composition	unit cell (experimental)
Pb3Bi2S6 (lillianite, orthorhombic, natural mineral)	c = 4.104 Å
HgIn2Te4 (defect chalcopyrite (uncertain), 298 K)	a = 6.186 Å, c = 12.37 Å
Mn5Si2.1Ge0.9 (polycrystal)	a = 6.97 Å, c = 4.87 Å
CsCrF4 (P-62m, hexagonal, 298 K)	a = 9.65 Å, c = 3.857 Å
Ca2(SiO3OH)OH (α-hydrate, orthorhombic)	c = 10.61 Å
Co(NH3)6Co(CN)6 (J6_1 type)	a = 10.91 Å, c = 10.83 Å
NaMg3Al6(BO3)3Si6O18(OH)4 (R3m, tourmaline)	a = 15.951 Å, c = 7.24 Å
SiC (174R, hexagonal axes)	a = 3.079 Å
Ho0.5Pr0.5Al2	a = 7.93 Å
MoO2 (powder, monoclinic, main phase, 90 mol% of powder with suboxides)	a = 5.61 Å, b = 4.85 Å, c = 5.62 Å
NaZr2(PO4)3 (hexagonal axes)	a = 8.78 Å, c = 22.71 Å
USiO4 (I41/amd, coffinite, zircon type, synthetic)	a = 6.991 Å, c = 6.32 Å
FeSn(OH)6 (Pn-3m, cubic)	a = 7.79 Å
CuInSe2 (F-43m, zincblende, high-temperature phase)	a = 5.8 Å
FeSn2 (tI12)	a = 6.53 Å
PuPd2Sn	a = 10.053 Å, b = 4.502 Å, c = 7.065 Å